Reported measurements

In the laboratory, AlN (ceramic, hot pressed, 1% porosity) shows a Young's modulus of 314 GPa.
In the laboratory, Ni (along [110]) shows a Young's modulus of 233 GPa.
According to lab measurements, Si3N4 (ceramic, hot-isostatic pressed, commercial grade) has a Young's modulus of 315 GPa.
In the laboratory, Ir (fcc) shows a Young's modulus of 516 GPa.